Reported measurements

As measured, Gd(OH)3 (hexagonal) is found to have a unit cell of a = 6.3 Å, c = 3.61 Å.
PtZn2 (P6/mmm, C32) was studied experimentally, and its unit cell equals a = 4.1 Å, c = 2.74 Å.
Sr4CaCo4O12 (P-3c1) was studied experimentally, and its unit cell equals a = 9.42 Å, c = 19.986 Å.
As measured, MnUO3.84 (cubic) is found to have a unit cell of a = 5.265 Å.